formula, source, piezoelectric coefficient d33 [pC/N]
"K0.475Na0.475Li0.05Nb0.95Bi0.05O3 (ceramic, perovskite, pressureless sintered ceramic)", experimental, 78
"K0.8Na0.2NbO3 (poled along pseudocubic [011], along [011])", experimental, 56
"Ba0.75Bi0.125K0.125TiO3 (ceramic, perovskite)", experimental, 56
"Bi0.47Na0.47Ba0.06TiO3 (ceramic, 001-textured 91%, BaTiO3 template)", experimental, 260
"Bi0.675Pb0.325Fe0.675Ti0.325O3 (ceramic, perovskite, poled, rhombohedral and tetragonal phases coexist)", experimental, 87
Bi0.85La0.15FeO3 (pseudocubic), experimental, 27.7
"LiNbO3 (R3c, congruent composition)", experimental, 8.27
"K0.5Na0.5Nb0.99Mn0.01O3 (film, perovskite, effective value from slope of field-induced strain curve, film clamped on Pt/TiOx/SiO2/Si substrate, 298 K)", experimental, 102
CdS (hexagonal (6mm)), experimental, 10.3
"K0.5Na0.5NbO3 (ceramic, orthorhombic, hot pressed)", experimental, 127
"BaTiO3 (ceramic, perovskite)", experimental, 190
"Pb0.9Sn0.1Ti0.95Mn0.05O3 (ceramic, tetragonal perovskite, nominal composition, >95% dense)", experimental, 27
"La2Ti2O7 (ceramic, perovskite layer, textured, 298 K)", experimental, 2.6
Bi0.75Ba0.25Fe0.75Ti0.25O3, experimental, 12.6
"BaTiO3 (ceramic, perovskite, poled ceramic, sample I, 298 K)", experimental, 191
Bi0.4817Na0.445K0.0367Ba0.0367TiO3 (ceramic), experimental, 181
"Bi0.511Pb0.489Fe0.511Zr0.326Ti0.163O3 (ceramic, perovskite, poled, rhombohedral and tetragonal phases coexist)", experimental, 101
Pb0.95Sr0.05Zr0.52Ti0.44Ni0.04O3 (ceramic), experimental, 200
K0.5Na0.5NbO3 (orthorhombic perovskite), experimental, 120
"Sr2Nb2O7 (ceramic, perovskite-layered, textured 86%, spark plasma sintered)", experimental, 2.8
"Ba0.85Ca0.15Zr0.1Ti0.9O3 (ceramic, coexisting rhombohedral and tetragonal phases)", experimental, 276
"BaTiO3 (ceramic, perovskite, conventional ceramic)", experimental, 190
K0.4608Na0.4992Bi0.02Ag0.02Nb0.912Sb0.048Zr0.04O3, experimental, 475
"AlN (P63mc, film, wurtzite, effective d33,f of substrate-clamped film)", experimental, 3.9
"Pb(Zr0.52Ti0.48)O3 (film, perovskite, 1.1 um film on soda lime glass, annealed at 600 C)", experimental, 120
"K0.5Na0.5Nb0.85Ta0.15O3 (ceramic, perovskite, textured, F001 99%)", experimental, 184
"Na0.5K0.5NbO3 (ceramic, perovskite, conventionally sintered)", experimental, 80
"BaTiO3 (ceramic, two-step sintered, over 98% dense)", experimental, 460
"Pb(Mg0.3333Nb0.6667)0.7Ti0.3O3 (after DC poling, along plate thickness)", experimental, 1780
"PbZr0.95Ti0.05O3 (ceramic, poled, doped with 0.8 mol% WO3)", experimental, 63
PbMg0.0833Nb0.1667Zr0.3525Ti0.3975O3 (ceramic), experimental, 530
"PbSc0.285Nb0.285Ti0.43O3 (ceramic, poled, near morphotropic phase boundary)", experimental, 504